Laboratory data

Experiment gives C (monolayer, graphene, defect-free suspended monolayer, in the basal plane) a Young's modulus of 1020 GPa.
Experiments find that HfN (Fm-3m, rocksalt, 298 K) has a Young's modulus of 380 GPa.
Experiments find that ZnO (polycrystal, density 5680 kg/m3, read from graph, 298 K) has a Young's modulus of 123.5 GPa.
Experiments find that Cu64Zr36 (amorphous, metallic glass) has a Young's modulus of 92.3 GPa.
Experiment gives Al2O3 (amorphous, film, approximate, at shallow indentation depth, strong indentation size effect, sputtered film, nanoindentation, 298 K) a Young's modulus of 240 GPa.
Experiments find that Pt (fcc, 293 K) has a Young's modulus of 171 GPa.
Experiment gives Pb (293 K) a Young's modulus of 15.9 GPa.
Experiment gives Fe (bcc, maximum over crystal directions) a Young's modulus of 272.7 GPa.
Experiment gives HfN (Fm-3m, rock salt, orientation average from single-crystal elastic constants) a Young's modulus of 498 GPa.
Experiment gives C (Fd-3m, diamond, natural) a Young's modulus of 1040 GPa.
Experiment gives SiC (mirror-blank material, density 3.13 g/cm3) a Young's modulus of 400 GPa.
Experiments find that Pd (99.9% purity, 293 K) has a Young's modulus of 124 GPa.